Values from experiment

[lab-measured] SrS (for Sr-S): bond length = 3 Å